Experimental results

When GaP (n-type, chemically etched surface, with Mg, 300 K) is measured, the Schottky barrier for electrons is 1.09 eV.
Researchers measured ZnO ((000-1) face, remote oxygen plasma cleaned, ideality factor 1.2, with Pd) and found that its Schottky barrier for electrons is 0.68 eV.
When Si ((111) face, n-type, NiSi2 reacted from Ni film, mixed A and B grains, typical value, with NiSi2) is measured, the Schottky barrier for electrons is 0.66 eV.
Researchers measured GaAs ((110) face, n-type, clean surface, with Al) and found that its Schottky barrier for electrons is 0.8 eV.
Researchers measured GaAs (film, 1e+16 carriers per cm³, n-type, polycrystalline film, after 20 min anneal at 100 C, with Au) and found that its Schottky barrier for electrons is 0.87 eV.
When CdTe (n-type, highest reported value, with Pt, 300 K) is measured, the Schottky barrier for electrons is 0.89 eV.
When Si ((111) face, n-type, polycrystalline NiSi2, with NiSi2) is measured, the Schottky barrier for electrons is 0.62 eV.
When Si (n-type, donor density 2.7e15 cm-3, with W) is measured, the Schottky barrier for electrons is 0.66 eV.
When GaAs (n-type, after 350 C heat treatment in H2, with Au) is measured, the Schottky barrier for electrons is 0.88 eV.
When InP (vacuum-cleaved surface, with Ag, 298 K) is measured, the Schottky barrier for electrons is 0.54 eV.
When SiC (P63mc, 6H, n-type, with Ni, 300 K) is measured, the Schottky barrier for electrons is 1.39 eV.
When SiC (P63mc, 4H, n-type, with Ni, 723 K) is measured, the Schottky barrier for electrons is 1.33 eV.
When MoS2 (monolayer, with Sc) is measured, the Schottky barrier for electrons is 0.03 eV.
When Si (n-type, chemically prepared surface, with Au, 300 K) is measured, the Schottky barrier for electrons is 0.79 eV.
When Si ((100) face, n-type, with Pt2Si) is measured, the Schottky barrier for electrons is 0.78 eV.
When GaAs (with Ru) is measured, the Schottky barrier for electrons is 1.09 eV.
When CdTe (n-type; average where reported values spread, with Cu, 300 K) is measured, the Schottky barrier for electrons is 0.82 eV.
Researchers measured Al2O3 (film, AlOx tunnel barrier, with Al) and found that its Schottky barrier for electrons is 1.1 eV.
Researchers measured GaAs ((110) face, n-type, clean UHV-cleaved surface, after 370 C anneal, with Al, I-V) and found that its Schottky barrier for electrons is 0.9 eV.
Researchers measured SiC (P63mc, 4H, effective barrier, inhomogeneous contact, unannealed, with Ti, 173 to 373 K) and found that its Schottky barrier for electrons is 1.22 eV.
When GaAs ((100) face, n-type, 7 A Te interlayer, with Al) is measured, the Schottky barrier for electrons is 0.44 eV.
Researchers measured SiC (P63mc, (0001) face, 6H, n-type, Si face, no surface treatment, unannealed, ideality factor 1.45, with Ti) and found that its Schottky barrier for electrons is 0.9 eV.
Researchers measured SiC (P63mc, (0001) face, 4H, as deposited, ideality factor 1.35, with Pd) and found that its Schottky barrier for electrons is 0.71 eV.
When ZnS (n-type; average where reported values spread, with Pd, 300 K) is measured, the Schottky barrier for electrons is 1.87 eV.